When Co (P63/mmc, hcp, 298 K) is measured, the elastic constant C33 is 357.4 GPa.
When Mg1.84Fe0.16SiO4 (olivine, 298 K) is measured, the elastic constant C33 is 238 GPa.
When ZnO (hexagonal, 298 K) is measured, the elastic constant C33 is 210.9 GPa.
Researchers measured HgS (300 K) and found that its elastic constant C33 is 48.6 GPa.
Researchers measured V2O3 (273 K) and found that its elastic constant C33 is 336 GPa.
When Ga (orthorhombic, adiabatic, 273 K) is measured, the elastic constant C33 is 133 GPa.
Researchers measured CaCO3 (calcite, 298 K) and found that its elastic constant C33 is 84 GPa.
When Mg (P63/mmc, hcp, adiabatic, 298 K) is measured, the elastic constant C33 is 61.35 GPa.
When Mg (P63/mmc, hcp, 160 K) is measured, the elastic constant C33 is 64.55 GPa.
Researchers measured Zn4Si2O7(OH)2(H2O) (hemimorphite, 298 K) and found that its elastic constant C33 is 119.7 GPa.
Researchers measured Zr (P63/mmc, hcp, 298 K) and found that its elastic constant C33 is 164.8 GPa.
When Te (P3121, trigonal, adiabatic) is measured, the elastic constant C33 is 72.2 GPa.
Researchers measured LiGaO2 (orthorhombic, point group mm2) and found that its elastic constant C33 is 140 GPa.
Researchers measured Re (P63/mmc, hcp, 298 K) and found that its elastic constant C33 is 682.7 GPa.
When SiO2 (α-quartz, constant electric field) is measured, the elastic constant C33 is 105.75 GPa.
Researchers measured K2Pt(CN)4Br0.3(H2O)3 (first sound, protonated, tetragonal, 90 K) and found that its elastic constant C33 is 43.6 GPa.
When Zr (P63/mmc, α, 73 K) is measured, the elastic constant C33 is 171.6 GPa.
When ZnO is measured, the elastic constant C33 is 210.9 GPa.
Researchers measured Li2B4O7 (tetragonal) and found that its elastic constant C33 is 55.4 GPa.
Researchers measured Mn2SiO4 (olivine, 298 K) and found that its elastic constant C33 is 206.8 GPa.
Researchers measured SiC (α (hexagonal), 298 K) and found that its elastic constant C33 is 565 GPa.
When Sn (tetragonal, adiabatic, 468 K) is measured, the elastic constant C33 is 116.2 GPa.
When U (α, 293 K) is measured, the elastic constant C33 is 267 GPa.
When Co2SiO4 (500 K) is measured, the elastic constant C33 is 227.4 GPa.
Researchers measured BaTiO3 (literature input to plate model) and found that its elastic constant C33 is 162 GPa.
When Be2SiO4 (phenacite, 298 K) is measured, the elastic constant C33 is 391 GPa.
Researchers measured GaS (P63/mmc, β) and found that its elastic constant C33 is 36.4 GPa.
Researchers measured Mg (P63/mmc, hcp, adiabatic, 300 K) and found that its elastic constant C33 is 61.6 GPa.
When CdSe (298 K) is measured, the elastic constant C33 is 84.51 GPa.
When Y (75 K) is measured, the elastic constant C33 is 79.8 GPa.
Researchers measured Ru (hexagonal, 293 K) and found that its elastic constant C33 is 640.5 GPa.
When Ho (P63/mmc, hcp, 300 K) is measured, the elastic constant C33 is 77.6 GPa.